Experiment gives Fe (Im-3m, α, bcc, interstitial, for C) a diffusion prefactor D0 of 0.011 cm²/s.

Experiments find that Th (Fm-3m, fcc, for Th) has a diffusion prefactor D0 of 1.2 cm²/s.